Experimental results

Ni(NO3)2(H2O)6 (298 K) by measurement -> density 2 g/cm³